[lab-measured] LaSrCuAlO5 (Pbcm, shortest Cu-O pair, for Cu-O): bond length = 1.93 Å
[lab-measured] EuHBr (P4/nmm, matlockite type (PbFCl), for Eu-H): bond length = 2.503 Å
[lab-measured] Na0.855K0.045Ba0.1Nb0.9Ti0.1O3 (ceramic, tetragonal, for Na-O): bond length = 2.7901 Å
[lab-measured] Rb4Mo18Se20 (R-3, within Mo(3) triangle, for Mo-Mo): bond length = 2.664 Å
[lab-measured] Ba3(CrO4)2 (R-3m, one shorter bond of the tetrahedron, for Cr-O): bond length = 1.73 Å
[lab-measured] Ag3NSeO3 (R3c, α, for Se-N): bond length = 1.7 Å
[lab-measured] CuSO4(H2O)5 (water 1, H2, for O-H): bond length = 0.97 Å
[lab-measured] Sc3NiC4 (for C-C): bond length = 1.4561 Å
[lab-measured] Ga4GeO8 (C2/m, α, shortest in GeO6 octahedron, for Ge-O): bond length = 1.862 Å
[lab-measured] MnO2 (rutile type, the four equal bonds of the octahedron, for Mn-O): bond length = 1.882 Å
[lab-measured] CsI (Fm-3m, film, rock-salt, vapour-deposited on a cleavage surface, for Cs-I): bond length = 3.83 Å
[lab-measured] CaMgSiO4 (monticellite, mean over SiO4 tetrahedron, for Si-O): bond length = 1.637 Å
[lab-measured] MnF2 (P42/mnm, rutile, two axial bonds of octahedron, for Mn-F): bond length = 2.104 Å
[lab-measured] KBaFe2(PO4)3 (P213, powder, langbeinite type, Fe(2)-O(4), for Fe-O, 4.2 K): bond length = 2.012 Å
[lab-measured] B2O3 (amorphous, for B-O): bond length = 1.37 Å
[lab-measured] K2MoOCl5 (Cl cis to oxo, for Mo-Cl): bond length = 2.4 Å